Laboratory data

Q: What heat capacity has been measured for Bi (293 to 373 K)?
A: 26.4 J/(mol K).